Experimental results

formula	core-level binding energy (lab-measured) [eV]
VN (2p3/2, for V)	514.3
WO3 (powder, 1s, W-O component, for O)	530.4
Pr (4p1/2, for Pr)	237
Ti2O3 (film, 2p3/2, minor component in anodic TiO2 coating, for Ti)	456.7
Ni (film, 2p3/2, metallic Ni peak, approximate value, for Ni, 298 K)	853
B (1s, small crystallites in laser-ablation product, for B)	186.4
CsCl (3d3/2, for Cs)	737.4
ZnS (F-43m, sphalerite, 2p, for S)	162.1
In (4d5/2, for In)	16.9
KNO3 (2p3/2, C 1s = 285.0 eV reference, for K)	293.2
Dy (5p1/2, for Dy)	29.5
Zn (3d, relative to Fermi level, for Zn)	10.2
Ag0.33V2O5 (powder, 3d5/2, fitted component in mixture with V2O5, for Ag)	367.7
NiO (film, 2p3/2, fitted component of Ni coating surface, for Ni)	854
GaN (3d, for Ga)	19.54
Ga2O3 (film, β, 3d, film 3-4 nm thick, for Ga)	21.4